Laboratory data

As measured, Ga2O3 (film, ε, film on (0001) GaN, affected by thermal stress from substrate, along c) is found to have a linear thermal expansion coefficient of 11 10⁻⁶/K.

As measured, BaB6 (293 to 1073 K) is found to have a linear thermal expansion coefficient of 6.8 10⁻⁶/K.

As measured, HfB2 (P6/mmm, C32) is found to have a linear thermal expansion coefficient of 5.3 10⁻⁶/K.

As measured, Pu (P21/m, α, mean over phase range, on heating) is found to have a linear thermal expansion coefficient of 50 10⁻⁶/K.

Be (grade I-220-H, 298 K) was studied experimentally, and its linear thermal expansion coefficient equals 11.3 10⁻⁶/K.

CuAl was studied experimentally, and its linear thermal expansion coefficient equals 11.9 10⁻⁶/K.

As measured, Br (solid, along a, 200 K) is found to have a linear thermal expansion coefficient of 133.1 10⁻⁶/K.

As measured, Y3Al5O12 (Ia-3d, garnet, Ce-doped) is found to have a linear thermal expansion coefficient of 8.6 10⁻⁶/K.

SiC (ceramic, technical ceramic) was studied experimentally, and its linear thermal expansion coefficient equals 5 10⁻⁶/K.

As measured, NaF is found to have a linear thermal expansion coefficient of 29 10⁻⁶/K.

As measured, CdS (hexagonal, along c, 298 K) is found to have a linear thermal expansion coefficient of 3.5 10⁻⁶/K.

As measured, Mg (293 to 923 K) is found to have a linear thermal expansion coefficient of 30.9 10⁻⁶/K.